Laboratory data

[lab-measured] UO3: formation enthalpy = -304 kcal/mol
[lab-measured] GdCl3 (298 K): formation enthalpy = -240 kcal/mol
[lab-measured] H3BO3 (291 K): formation enthalpy = -252 kcal/mol
[lab-measured] Mn2(SO4)3 (298 K): formation enthalpy = -667 kcal/mol
[lab-measured] K2SiF6 (298 K): formation enthalpy = -671 kcal/mol
[lab-measured] BaS (298 K): formation enthalpy = -110 kcal/mol
[lab-measured] RbI (Fm-3m, NaCl structure, 298 K): formation enthalpy = -79 kcal/mol
[lab-measured] Al2O3 (κ, 298 K): formation enthalpy = -397 kcal/mol